In the laboratory, BaPuO3 (cubic) shows a unit cell of a = 4.357 Å. According to lab measurements, La2Sr6Na2(PO4)6F2 (P63/m, apatite) has a unit cell of a = 9.69 Å, c = 7.219 Å. In the laboratory, ErBa2Cu3O7 (nominal O7) shows a unit cell of b = 3.885 Å. According to lab measurements, Mg2Ni (Ca (Mg2Ni type), hexagonal) has a unit cell of a = 5.205 Å, c = 13.236 Å. In the laboratory, Ti8Fe3Ru18B8 (P4/mbm, 298 K) shows a unit cell of a = 17.519 Å, c = 2.967 Å. In the laboratory, Al shows a unit cell of a = 4.04 Å. According to lab measurements, Na3VO4 (β orthorhombic) has a unit cell of a = 7.04 Å, b = 12.1 Å, c = 5.57 Å. In the laboratory, GaY (BCr type) shows a unit cell of a = 4.304 Å, b = 10.868 Å, c = 4.065 Å. According to lab measurements, V3Sb (Pm-3n, A15) has a unit cell of a = 4.939 Å. According to lab measurements, Cs (Im-3m, bcc, 293 K) has a unit cell of a = 6.141 Å. In the laboratory, NdNi4B (P6/mmm, 298 K) shows a unit cell of c = 6.941 Å. According to lab measurements, Ga3Pu5 (I4/mcm, Si3W5 type) has a unit cell of a = 11.735 Å, c = 5.511 Å. In the laboratory, Mo3P (α-V3S type) shows a unit cell of a = 9.794 Å, c = 4.827 Å. According to lab measurements, Mn(TaO3)2 (monoclinic) has a unit cell of a = 9.52 Å, b = 11.489 Å, c = 5.14 Å. In the laboratory, Tl4O3 (monoclinic) shows a unit cell of a = 10.88 Å. According to lab measurements, Cr2O3 (hexagonal) has a unit cell of a = 4.954 Å, c = 13.584 Å. In the laboratory, CrSi2 (hexagonal) shows a unit cell of a = 4.442 Å. According to lab measurements, Mn3GaC (Pm-3m, cubic perovskite) has a unit cell of a = 3.898 Å. In the laboratory, Au0.69Zn0.31 (Fm-3m, fcc (A1), solid solution limit) shows a unit cell of a = 4.018 Å. In the laboratory, CuNdSe2 (monoclinic, P2_1/b setting, c unique) shows a unit cell of a = 6.67 Å, b = 7.11 Å, c = 7.44 Å. According to lab measurements, CeP (Fm-3m, rock-salt) has a unit cell of a = 5.9 Å. According to lab measurements, PdBr2 (γ) has a unit cell of a = 12.87 Å, b = 3.97 Å, c = 6.58 Å. In the laboratory, Ho(PO3)3 (monoclinic C-form, Ic setting) shows a unit cell of a = 11.288 Å, b = 19.98 Å, c = 10.147 Å. In the laboratory, MnAl2O4 (Fd-3m, spinel) shows a unit cell of a = 8.269 Å.